LaVO3 (polycrystal, from transport data) | measured | hole mass 17 m_e
CuInTe2 (I-42d, chalcopyrite, light holes) | measured | hole mass 0.097 m_e
InSb (along [110], heavy holes, 20 K) | measured | hole mass 0.42 m_e
InP (density-of-states) | measured | hole mass 0.42 m_e